Laboratory data

compound, source, density [g/cm³]
"SiO2 (quartz, specific gravity, rutilated gem variety)", experimental, 2.6
"Ca5Ga2Sb6 (orthorhombic, from X-ray cell)", experimental, 4.7
(NH4)2S2O3, experimental, 1.7
SiC (rhombohedral), experimental, 3.2
PuS (100% theoretical density), experimental, 11
Ni (293.15 K), experimental, 8.9
"Cu3(MoO4)2(OH)2 (P21/c, lindgrenite)", experimental, 4.3
"MnFe2O4 (Fd-3m, spinel, 293 K)", experimental, 5
"HfN (fcc, theoretical (X-ray) density)", experimental, 14
"Al9N7O3 (27R, calculated from lattice parameters)", experimental, 3.3
"PbSe (Fm-3m, cubic)", experimental, 8.3
Ta2N (hexagonal), experimental, 16
CuAl6(PO4)4(OH)8(H2O)4 (turquoise), experimental, 2.9
"RbIO3 (P21/m, monoclinic)", experimental, 4.5
"Mg2SiO4 (polycrystal, β, specimen within about 1% of X-ray density, 298 K)", experimental, 3.4
Mn2SiS4 (orthorhombic), experimental, 3.2
"Ca2(HSiO4)(OH) (α-dicalcium silicate hydrate, orthorhombic)", experimental, 2.8
CaF2 (Kodak Irtran 3), experimental, 3.2
"NaNO3 (soda niter, given as specific gravity)", experimental, 2.3
"Pt (commercial purity, 298 K)", experimental, 21
"K2SnCl6 (Fm-3m, I1_1 type)", experimental, 2.7
In2Te3, experimental, 5.8
CoO, experimental, 6.4
CoSO4(H2O)7 (288 to 298 K), experimental, 1.9
Bi (typical value for natural mineral), experimental, 9.8
NiCl2(H2O)6, experimental, 1.9
"Nb (given as specific gravity, 293 K)", experimental, 8.6
"(NH4)2CuCl4(H2O)2 (P42/mnm, tetragonal)", experimental, 2
"CsAuCl4 (C2/c, monoclinic)", experimental, 4.1
"(K0.9Na0.1Rb0.1)2(Al0.6Li0.4)4(Li0.95Al0.05)2(Al1.3Si6.7)O20(OH)0.94F3.06 (C2/c, lepidolite 2M2, from X-ray cell)", experimental, 2.8
Fe6Ti6Sb2O23 (derbylite), experimental, 4.5
(NPF2)3 (293 K), experimental, 2.2